Reported measurements

compound	bond length (measured) [Å]
Al2SiO5 (Pnnm, andalusite, mean, five-coordinated Al2 site, for Al-O)	1.8
LiF (for Li-F, 100 K)	2
Cu2Pb5(SO4)3(CO3)(OH)6 (Pmn21, caledonite, shortest S-O, for S-O)	1.5
Ti2O3 (corundum, for Ti-O)	2